| formula | thermal conductivity [W/(m K)], experimental |
|---|---|
| Au (highest-purity specimen, 600 K) | 304 |
| Pt0.442Rh0.558 (60 wt% Pt, 40 wt% Rh, 1500 K) | 76 |
| ZrB2 (ceramic, hot-pressed at 1800 °C, no additive, 673 K) | 53 |
| NH4H2PO4 (tetragonal, in the basal plane, 300 K) | 1.32 |